Laboratory data

Al2SiO5 (sillimanite, 298 K) by measurement -> heat capacity 30 cal/(mol K)
FeSO4(H2O)4 (282 K) by measurement -> heat capacity 64 cal/(mol K)
NaAlSi2O6 (jadeite, 298 K) by measurement -> heat capacity 38 cal/(mol K)
Be2C (298.15 K) by measurement -> heat capacity 10 cal/(mol K)